Experimental results

Experiments find that Ni (Fm-3m, fcc) has a resistivity of 7.5 μΩ cm.
Experiment gives Pr (hcp, 298 K) a resistivity of 68 μΩ cm.